ThO2 was studied experimentally, and its density equals 10.03 g/cm³. As measured, FeCr2O4 (Fd-3m, spinel, given as specific gravity) is found to have a density of 5.09 g/cm³.